Reported measurements

[measured] Cd0.7Fe1.3SnS4: Curie temperature = 123 K
[measured] Y3Fe4.5Ga0.5O12 (Ia-3d, polycrystal, garnet): Curie temperature = 490 K